Laboratory data

Fe (Im-3m, α (bcc), for Ni) by measurement -> activation energy of diffusion 59 kcal/mol
SiO2 (α-quartz, for Na) by measurement -> activation energy of diffusion 20 kcal/mol
U (polycrystal, β, for U, 963 to 1023 K) by measurement -> activation energy of diffusion 44 kcal/mol
Te (polycrystal, for Tl, 633 to 703 K) by measurement -> activation energy of diffusion 41 kcal/mol
Zr (polycrystal, β, for Cr, 1173 to 1473 K) by measurement -> activation energy of diffusion 32 kcal/mol
NiO (for Ni, 1467 to 1673 K) by measurement -> activation energy of diffusion 48 kcal/mol
Cu (for Cu) by measurement -> activation energy of diffusion 49 kcal/mol
Co0.7Ni0.3 (polycrystal, ferromagnetic region, for Ni, 1045 to 1172 K) by measurement -> activation energy of diffusion 68 kcal/mol
C (graphite, for Th, in the basal plane, 1673 to 2473 K) by measurement -> activation energy of diffusion 145 kcal/mol
AlFe3 (polycrystal, for Al, 823 to 903 K) by measurement -> activation energy of diffusion 50 kcal/mol
Fe (Im-3m, α, for C, 623 to 1123 K) by measurement -> activation energy of diffusion 18 kcal/mol
Fe (α, for Au) by measurement -> activation energy of diffusion 62 kcal/mol
Fe (polycrystal, δ, for Fe, 1678 to 1788 K) by measurement -> activation energy of diffusion 62 kcal/mol
Cu0.72Zn0.28 (α, partial diffusion coefficient, for Zn, 973 to 1183 K) by measurement -> activation energy of diffusion 41 kcal/mol
Fe (polycrystal, γ, for P, 1223 to 1473 K) by measurement -> activation energy of diffusion 44 kcal/mol
NaCl (self-diffusion, for Cl) by measurement -> activation energy of diffusion 53 kcal/mol
BaSiO3 (for Ba) by measurement -> activation energy of diffusion 80 kcal/mol
Ti (interdiffusion, from smoothed plot against composition, for Nb, 1273 to 1863 K) by measurement -> activation energy of diffusion 40 kcal/mol
Ti (polycrystal, beta, high-energy term of two-exponential fit, for Cr, 1223 to 1873 K) by measurement -> activation energy of diffusion 61 kcal/mol
Ca (polycrystal, for Fe, 823 to 1073 K) by measurement -> activation energy of diffusion 30 kcal/mol
W0.75Mo0.25 (for W, 2373 to 2873 K) by measurement -> activation energy of diffusion 116 kcal/mol
Fe (Im-3m, polycrystal, δ, for P, 1643 to 1733 K) by measurement -> activation energy of diffusion 55 kcal/mol
Ag (polycrystal, for Ge, 913 to 1143 K) by measurement -> activation energy of diffusion 36 kcal/mol
NbC0.97 (for Nb, 2500 to 3100 K) by measurement -> activation energy of diffusion 127 kcal/mol
Si (for Si, 1498 to 1673 K) by measurement -> activation energy of diffusion 110 kcal/mol
Ag0.513Mg0.487 (Pm-3m, B2, for Ag, 773 to 973 K) by measurement -> activation energy of diffusion 40 kcal/mol
Ge (for Ge) by measurement -> activation energy of diffusion 69 kcal/mol
Pr (polycrystal, β, for La) by measurement -> activation energy of diffusion 26 kcal/mol
Cu0.92Be0.08 (for Be, 1073 K) by measurement -> activation energy of diffusion 37 kcal/mol
Ag0.983Sn0.017 (for Sn, 893 to 1073 K) by measurement -> activation energy of diffusion 37 kcal/mol
H2O (ice, self-diffusion, for H2O) by measurement -> activation energy of diffusion 14 kcal/mol
Ni (chemical diffusion, up to solubility limit, for C, 1003 to 1293 K) by measurement -> activation energy of diffusion 40 kcal/mol